Values from experiment

ReSi2 (tetragonal) | measured | density 10.66 g/cm³
TiC (theoretical full density) | measured | density 4.92 g/cm³
LiZr2(PO4)3 (directly measured density) | measured | density 3.14 g/cm³
MoP (hexagonal, 298 K) | measured | density 7.34 g/cm³
SnTe (Fm-3m, β, cubic) | measured | density 6.445 g/cm³
Ni2SiO4 (Pnma, olivine, 298 K) | measured | density 4.923 g/cm³
C (graphite, compact synthetic graphite) | measured | density 2.25 g/cm³
AuCl3 | measured | density 4.7 g/cm³
Mg2Al4Si5O18 (α-cordierite, theoretical density) | measured | density 2.512 g/cm³
C (Fd-3m, diamond, given as specific gravity) | measured | density 3.5 g/cm³
NiAs2 (Pbca, pararammelsbergite, 298 K) | measured | density 7.2 g/cm³
SrN2O2(H2O)5 (298 K) | measured | density 2.173 g/cm³
Sb2S3 (black, 298 K) | measured | density 4.64 g/cm³
ZnO (293 K) | measured | density 5.607 g/cm³
Ag0.798Pd0.202 | measured | density 10.7 g/cm³
LiNbO3 (R3c, congruent composition, Li/Nb = 0.944) | measured | density 4.647 g/cm³
As (grey, 298 K) | measured | density 5.727 g/cm³
PtAs2 (Pa-3, sperrylite, calculated from X-ray cell) | measured | density 10.59 g/cm³
CaTiO3 (perovskite, orthorhombic) | measured | density 4 g/cm³
Zn3(AsO4)2(H2O)8 (köttigite, synthetic crystals, 288 K) | measured | density 3.309 g/cm³
Al (873 K) | measured | density 2.55 g/cm³
Al65Ti25V10 (P4/mmm, polycrystal, L1_0) | measured | density 3.67 g/cm³
SiC (α (6H)) | measured | density 3.2 g/cm³
MgDy2S4 (MnY2S4 type) | measured | density 5.26 g/cm³
Pu (α (monoclinic), 294 K) | measured | density 19.86 g/cm³
Rb9O2 (P21/m) | measured | density 2.009 g/cm³
Ta2O5 | measured | density 8.2 g/cm³
Al2SiO5 (sillimanite, natural mineral) | measured | density 3.209 g/cm³
Ca4Al2O7(H2O)13 (trigonal-hexagonal, 298 K) | measured | density 2.02 g/cm³
ZnSe | measured | density 5.33 g/cm³
SiI4 (Pa-3, cubic, 194 K) | measured | density 4.198 g/cm³
Ga2O3 (alpha) | measured | density 6.44 g/cm³